By experiment, one obtains for KH2PO4 (d36) a second-harmonic coefficient of 0.39 pm/V.

By experiment, one obtains for KNbO3 (at 1064 nm, d33, IRE sign convention, sign disputed) a second-harmonic coefficient of -19.6 pm/V.

By experiment, one obtains for LiNbO3 (at 1064 nm, trigonal, d31, congruent) a second-harmonic coefficient of 4.64 pm/V.

By experiment, one obtains for LiIO3 (d31) a second-harmonic coefficient of -4.64 pm/V.

Measurements on Sr0.5Ba0.5Nb2O6 (at 1064.2 nm, tetragonal, d33) yield a second-harmonic coefficient of 12.85 pm/V.

By experiment, one obtains for BiB3O6 (at 1079.5 nm, d25) a second-harmonic coefficient of 2.3 pm/V.

Measurements on KTiOAsO4 (at 1064 nm, orthorhombic, d32) yield a second-harmonic coefficient of 4.2 pm/V.

Measurements on La2CaB10O19 (d21, relative to KDP d36 = 0.39 pm/V) yield a second-harmonic coefficient of 0.433 pm/V.

By experiment, one obtains for Ag3AsS3 (proustite, d31) a second-harmonic coefficient of 15 pm/V.

Measurements on KIO2F2 (at 1064 nm, d15) yield a second-harmonic coefficient of 0.49 pm/V.

Measurements on AlN (film, at 1064 nm, d31, absolute value, assuming d33/d31 positive, sputtered film deposited at 600 C) yield a second-harmonic coefficient of 0.04 pm/V.

Measurements on LiB3O5 (at 1064 nm, d31, axes XYZ = a,c,b) yield a second-harmonic coefficient of -0.67 pm/V.